Experimental results

PmBr3 (PuBr3 type) | measured | unit cell a = 12.65 Å, b = 4.08 Å, c = 9.12 Å
Ag2Ba2ZnO2Se2 (orthorhombic, 295 K) | measured | unit cell a = 19.908 Å, b = 6.056 Å, c = 6.058 Å